Laboratory data

| compound | band gap [eV], lab-measured |
|---|---|
| GaAs (cubic, direct) | 1.43 |
| LaScO3 (film, photoconductivity) | 5.7 |
| ZnGa2Te4 (defect chalcopyrite, 298 K) | 1.35 |
| CuGaSe2 | 1.66 |
| ZnS (F-43m, sphalerite, approximate value) | 3.5 |
| AgCl (50 K) | 3.2 |
| CdSc2S4 (Fd-3m, spinel) | 2.3 |
| LaCuOSe (approximate, p-type) | 2.8 |